As measured, YCo12B6 (against alpha-Fe foil, 18h site, doped with 0.5 wt% 57Fe, for Fe, 298 K) is found to have an isomer shift of 0.1 mm/s.

As measured, FeS2 (Pa-3, powder, pyrite, against alpha-Fe at room temperature; mineral in coal, gamma-irradiated 284 Gy, for Fe, 90 K) is found to have an isomer shift of 0.38 mm/s.

CsI (relative to BaAl4, corrected for zero-point motion, for Cs, 4.2 K) was studied experimentally, and its isomer shift equals -0.247 mm/s.

As measured, Li0.86Fe0.05Ta0.95S2 (P-3m1, powder, 1T, relative to Fe metal; doublet 2 of 2, for Fe, 298 K) is found to have an isomer shift of 0.75 mm/s.

As measured, YSr2Cu2.6Fe0.4O7 (relative to alpha-Fe; doublet III, octahedral Fe on Cu(1) site; oxygen content nominal, for Fe, 298 K) is found to have an isomer shift of 0.12 mm/s.

As measured, Fe3O4 (powder, spinel, relative to alpha-Fe at room temperature, tetrahedral A site, for Fe, 298 K) is found to have an isomer shift of 0.28 mm/s.

As measured, Li5NpO6 (P3112, Li5ReO6 type, relative to NpO2, for Np, 4.2 K) is found to have an isomer shift of -68.4 mm/s.

ZrFe(CN)6 (relative to metallic iron, for Fe, 80 K) was studied experimentally, and its isomer shift equals -0.081 mm/s.

As measured, Fe0.91C0.09 (martensite, vs alpha-Fe; Fe without nn or nnn C, for Fe, 77 K) is found to have an isomer shift of 0.188 mm/s.

CuI (relative to ZnTe, 129I centre shift, for I) was studied experimentally, and its isomer shift equals -0.38 mm/s.

Y0.85Ca0.15SrBaCu2.49Fe0.01(BO3)0.50O5.50 (P4/mmm, relative to iron metal; species G, 12% of spectral area, for Fe, 298 K) was studied experimentally, and its isomer shift equals 0.181 mm/s.

As measured, Fe2O3 (γ, relative to Fe metal, first of two sites, for Fe, 298 K) is found to have an isomer shift of 0.27 mm/s.

Fe7Se8 (relative to metallic iron, all sites, 3c and 4c superstructures, for Fe, 77 K) was studied experimentally, and its isomer shift equals 0.86 mm/s.

USn3 (powder, against room-temperature BaSnO3, for Sn) was studied experimentally, and its isomer shift equals 2.45 mm/s.

SnCl4 (relative to SnO2, for Sn, 77 K) was studied experimentally, and its isomer shift equals 0.8 mm/s.

As measured, Tm1.179Fe4B4 (relative to α-Fe, for Fe, 300 K) is found to have an isomer shift of 0.024 mm/s.

Fe2.875Cr0.125Al0.5Si0.5 (relative to alpha-Fe; Fe with 7 Fe nearest neighbours (disorder component), for Fe, 298 K) was studied experimentally, and its isomer shift equals 0.048 mm/s.

SnO (amorphous, film, relative to BaSnO3; SnO component of as-deposited film, 3.0% oxygen, for Sn, 295 K) was studied experimentally, and its isomer shift equals 2.76 mm/s.

As measured, Fe0.918C0.082 (martensite, against α-Fe; Fe nearest neighbour to octahedral C, for Fe, 80 K) is found to have an isomer shift of 0.05 mm/s.

Cs2(AuI2)(AuBr4) (powder, Au(I) site; reference stated as -1.276 mm/s shift relative to alpha-Fe, for Au, 16 K) was studied experimentally, and its isomer shift equals 0.39 mm/s.

As measured, FeF2 (relative to Fe metal, for Fe, 4.2 K) is found to have an isomer shift of 1.47 mm/s.

Fe0.942C0.058 (martensite, vs alpha-Fe; Fe without nearest-neighbour C (Fe0 + Fennn), for Fe, 298 K) was studied experimentally, and its isomer shift equals -0.01 mm/s.

As measured, FeI2(NH3)6 (relative to iron metal, for Fe, 298 K) is found to have an isomer shift of 1.04 mm/s.

As measured, Sn3(PO4)2 (relative to SnO2, for Sn) is found to have an isomer shift of 3.2 mm/s.

GaSbO4 (relative to SnO2 source, for Sb, 78 K) was studied experimentally, and its isomer shift equals 0 mm/s.

Co2MnSn (Fm-3m, polycrystal, L2_1, relative to CaSnO3, approximate, arc-melted bulk, for Sn, 298 K) was studied experimentally, and its isomer shift equals 1.4 mm/s.

As measured, BaFe2S3 (relative to Fe metal, for Fe, 78 K) is found to have an isomer shift of 0.53 mm/s.

K4Fe(CNBF3)6 (centre shift relative to sodium nitroprusside, low-spin Fe(II), for Fe) was studied experimentally, and its isomer shift equals 0.15 mm/s.

Sn3(PO4)2 (relative to alpha-Sn, for Sn) was studied experimentally, and its isomer shift equals 1.1 mm/s.

DyCo3FeB (6i site, relative to alpha-Fe, for Fe, 85 K) was studied experimentally, and its isomer shift equals -0.071 mm/s.

As measured, CaZrTi1.6Nb0.2Fe0.2O7 (polycrystal, zirconolite, relative to metallic iron at 298 K, five-coordinate Fe3+ site, for Fe, 298 K) is found to have an isomer shift of 0.26 mm/s.

IrCl3(H2O)4 (193Ir 73 keV line, against 193Os/Os source, for Ir, 4.2 K) was studied experimentally, and its isomer shift equals -2.284 mm/s.